Reported measurements

| composition | activation energy of diffusion [kJ/mol], experimental |
|---|---|
| Si (for Li) | 64 |
| Si (polycrystal, substitutional dopant, for Al) | 319 |
| Ag0.9975Pb0.0025 (polycrystal, for Pb, 973 to 1073 K) | 158 |
| W (Im-3m, bcc, bulk self-diffusion, for W) | 585 |
| Ce (γ (fcc), for Ce, 801 to 965 K) | 153 |
| Ni (dilute, for Au) | 272 |
| Cu (polycrystal, for Nb, 1080 to 1179 K) | 251 |
| Fe0.851Ni0.149 (polycrystal, for W) | 286 |